Laboratory data

formula	heat capacity (lab-measured) [J/(mol K)]
Li (273 K)	23
WO2.90 (W10O29, 298 K)	72
AgIO3 (298 K)	103
CuS (P63/mmc, covellite, 297 K)	49
Mn (273 to 373 K)	28
Co (mean over 15 to 100 C, 288 to 373 K)	25
PtS2 (298.15 K)	66
NaCl (cubic)	51
ZnSb (290 to 373 K)	52
HgS (298 K)	49
SnSe (α, 298.15 K)	52
Nb (average over 0-100 °C, 273 to 373 K)	25